formula & method & unit cell \\
\hline
SmMnO3 (GdFeO3 type, Pbnm setting) & experiment & a = 5.358 Å, c = 7.461 Å \\
Mg3N2 (cubic) & experiment & a = 9.95 Å \\